The bandgap is 4.0 eV for calcium metatantalate and 0 eV for tantalum diboride.